[measured] NH4VO3 (at 589 nm, greatest principal value): refractive index = 1.925
[measured] BeO (at 589 nm): refractive index = 1.72
[measured] BaF2 (at 10600 nm): refractive index = 1.4
[measured] CoO (Fm-3m, at 589 nm, B1): refractive index = 2.33
[measured] Ca4Mg(AsO3OH)2(AsO4)2(H2O)11 (P-1, at 589 nm, picropharmacolite, least principal value): refractive index = 1.631
[measured] AgBr (at 10000 nm, face centered cubic): refractive index = 2.17
[measured] Pb2CuCl2(OH)4 (at 589 nm, diaboleite, single tabulated index): refractive index = 1.98
[measured] Al2SiO5 (at 589 nm, kyanite, single listed value): refractive index = 1.72